Experimental results

[measured] Ti (polycrystal, β, high-energy term of two-exponential fit, for Sn, 1223 to 1873 K): diffusion prefactor D0 = 9.5 cm²/s
[measured] Zr (β, for Zn, 1273 to 1453 K): diffusion prefactor D0 = 0.082 cm²/s
[measured] Cu (dilute, for Pb): diffusion prefactor D0 = 0.86 cm²/s
[measured] Al (for Ni, 742 to 924 K): diffusion prefactor D0 = 4.4 cm²/s
[measured] PbS (Fm-3m, rock-salt, for Ni, 473 to 773 K): diffusion prefactor D0 = 17.8 cm²/s
[measured] Ni (Fm-3m, fcc, for Mg, 1273 to 1573 K): diffusion prefactor D0 = 0.44 cm²/s
[measured] Cu (Cu against alloy with 15-20.7 at% Al, for Al, 773 to 1123 K): diffusion prefactor D0 = 0.071 cm²/s
[measured] InAs (for Se): diffusion prefactor D0 = 10 cm²/s
[measured] SiO2 (amorphous, film, dry oxide, high-dose implanted B, for B, 1323 to 1473 K): diffusion prefactor D0 = 968 cm²/s
[measured] KMg3AlSi3O10(OH)2 (phlogopite, natural mica, 4% annite, for Ar): diffusion prefactor D0 = 0.75 cm²/s
[measured] Se (amorphous, for Se): diffusion prefactor D0 = 7.6e-10 cm²/s
[measured] CaMgSi2O6 (diopside, QFM oxygen buffer, for Ce, in the basal plane): diffusion prefactor D0 = 0.794 cm²/s
[measured] Hf (P63/mmc, α (hcp), for C): diffusion prefactor D0 = 74 cm²/s
[measured] Ni (for Co, 1335 to 1696 K): diffusion prefactor D0 = 2.8 cm²/s
[measured] Si (interstitial diffusion, fit to combined high- and low-temperature data, for Mn, 293 to 1473 K): diffusion prefactor D0 = 0.0013 cm²/s
[measured] GaAs (source in GaAs-Ga2S3-liquid equilibrium, for S, 1023 to 1183 K): diffusion prefactor D0 = 10.9 cm²/s